Values from experiment

composition, source, vacancy migration energy [eV]
Cu0.7Zn0.3 (α), lab-measured, 0.64
CsCl (for Cl), lab-measured, 0.34
"Si (monovacancy, approximate value)", lab-measured, 0.5
"Cu (monovacancy, quenched and irradiated)", lab-measured, 0.7
"Pt (Fm-3m, fcc, deduced from annealing stage III after irradiation)", lab-measured, 1.43
"Ba0.5Sr0.5Co0.8Fe0.2O3 (perovskite, oxygen-deficient (3-delta), activation energy of oxygen vacancy diffusion, for O)", lab-measured, 0.5
AgCl (for Ag), lab-measured, 0.33
"CaF2 (Fm-3m, fluorite, anion vacancy motion enthalpy, for F)", lab-measured, 0.6